When Bi2S3 (orthorhombic) is measured, the unit cell is a = 11.13 Å, b = 11.27 Å, c = 3.97 Å.

When MnBi (quenched orthorhombic superstructure, quenched from high-temperature phase) is measured, the unit cell is a = 11.94 Å, b = 8.68 Å, c = 7.52 Å.

When Ag2S (Im-3m, β, cubic) is measured, the unit cell is a = 4.88 Å.

Researchers measured Hg3CrO4S2 (edoylerite, monoclinic) and found that its unit cell is a = 7.524 Å.

Researchers measured Pr2Sn2O7 (Fd-3m, pyrochlore) and found that its unit cell is a = 10.604 Å.

Researchers measured Cu7Si (P63/mmc, κ, Mg type) and found that its unit cell is a = 2.562 Å, c = 4.182 Å.

Researchers measured Au0.75Rh0.25 (Fm-3m, film, fcc, metastable solid solution, ion-beam mixed multilayers (400 keV Kr+, 77 K)) and found that its unit cell is a = 4.033 Å.

When Tb0.95Y0.05Co3B2 (P6/mmm, 298 K) is measured, the unit cell is a = 5.05 Å, c = 3.012 Å.

When BaTiSi3O9 (P-6c2, benitoite) is measured, the unit cell is a = 6.64 Å, c = 9.795 Å.

When Li2MgSiO4 (monoclinic P21/n) is measured, the unit cell is a = 4.992 Å, b = 10.681 Å, c = 6.289 Å.

When AuSn4 (PtSn4 type) is measured, the unit cell is b = 6.48 Å.

When Cr0.3Ni0.4Fe2.3O4 (Fd-3m, powder, spinel) is measured, the unit cell is a = 8.362 Å.

Researchers measured AlAs (F-43m, zincblende, 291 K) and found that its unit cell is a = 5.66 Å.

Researchers measured Ca2Al2O5(H2O)7.5 (monoclinic) and found that its unit cell is a = 9.93 Å, b = 5.74 Å, c = 42.2 Å.

Researchers measured TaSi2 (hexagonal) and found that its unit cell is a = 4.773 Å, c = 6.552 Å.

Researchers measured CoSb3 (skutterudite, 298 K) and found that its unit cell is a = 9.037 Å.

When Nd5Co19B6 (P6/mmm, 298 K) is measured, the unit cell is c = 16.555 Å.

Researchers measured Ca4MgB12As2O28(H2O)18 (teruggite) and found that its unit cell is b = 19.9 Å.

Researchers measured K3UF7 (I41/amd, α', tetragonal) and found that its unit cell is a = 9.2 Å, c = 18.4 Å.

Researchers measured TiSb2 and found that its unit cell is a = 6.666 Å, c = 5.817 Å.

When YbZn2 (powder, orthorhombic, 298 K) is measured, the unit cell is a = 4.575 Å, b = 7.327 Å, c = 7.569 Å.

Researchers measured Rb4InSbBr12 (tetragonal, distorted K2PtCl6 type, 294 K) and found that its unit cell is a = 7.557 Å, c = 10.69 Å.

When CrAs (MnP type (B31)) is measured, the unit cell is a = 6.21 Å, c = 3.48 Å.

Researchers measured DyCoO3 (orthorhombic) and found that its unit cell is a = 5.162 Å, b = 5.4 Å, c = 7.398 Å.

When Mo2N (γ, cubic) is measured, the unit cell is a = 4.158 Å.

When AgSbSe2 (LiFeO2 type (NaCl superstructure or random)) is measured, the unit cell is a = 5.786 Å.

Researchers measured Nd0.9Pr0.1CrO3 (polycrystal, orthorhombic perovskite) and found that its unit cell is a = 5.481 Å, b = 7.69 Å, c = 5.419 Å.

Researchers measured Rh(H2PO4)2(H2O) and found that its unit cell is a = 7.285 Å, b = 13.564 Å, c = 7.225 Å.

Researchers measured Se (β, monoclinic) and found that its unit cell is a = 12.77 Å, b = 8.06 Å, c = 9.27 Å.

When Zn(ClO4)2(H2O)6 (H4_11 (Mg(ClO4)2(H2O)6 type), pseudo-hexagonal cell) is measured, the unit cell is a = 15.52 Å, c = 5.2 Å.

When Na2W4O13 (triclinic cell) is measured, the unit cell is a = 11.163 Å, b = 3.894 Å, c = 8.255 Å.

Researchers measured LuAl2 (Fd-3m, Cu2Mg type) and found that its unit cell is a = 7.742 Å.